Mg2Al4Si5O18 (ceramic, cordierite, mean up to 200 C) by measurement -> linear thermal expansion coefficient 2.5 10⁻⁶/K
SiC (4H) by measurement -> linear thermal expansion coefficient 5.12 10⁻⁶/K
Pb(Zr0.4Ti0.6)O3 (tetragonal perovskite) by measurement -> linear thermal expansion coefficient 7.5 10⁻⁶/K
BeF2 (amorphous) by measurement -> linear thermal expansion coefficient 4 10⁻⁶/K
Ni3Sn4 (C2/m, monoclinic, 298 to 333 K) by measurement -> linear thermal expansion coefficient 14.6 10⁻⁶/K
Al2O3 (ceramic, 99.7% pure, 298 to 1173 K) by measurement -> linear thermal expansion coefficient 7.7 10⁻⁶/K
WC (mean) by measurement -> linear thermal expansion coefficient 4.3 10⁻⁶/K
Na (200 K) by measurement -> linear thermal expansion coefficient 65 10⁻⁶/K